Laboratory data

compound & method & diffusion coefficient [cm²/s] \\
\hline
Ag (for Ag, 1067 K) & experiment & 3.64e-10 \\
Si (amorphous, ion-implanted amorphous layer, during solid-phase epitaxial regrowth, for B, 873 K) & experiment & 2.6e-16 \\
Fe (Im-3m, polycrystal, α, ferromagnetic, for Au, 1034.4 K) & experiment & 1.58e-12 \\
Cu0.95Au0.05 (intrinsic diffusivity in concentration gradient, for Cu, 1133 K) & experiment & 6.4e-10 \\
Ba2YCu3O6.595 (chemical diffusion, oxidation step, averaged composition, for O, 973 K) & experiment & 3.18e-06 \\
ZrSiO4 (zircon, natural radiation-damaged crystals, from local fit to measured points, for He, 470 K) & experiment & 5.49e-17 \\
Pb (polycrystal, for Bi, 563.6 K) & experiment & 2.66e-10 \\
Ag0.917Zn0.083 (for Zn, 1123 K) & experiment & 1.2e-08 \\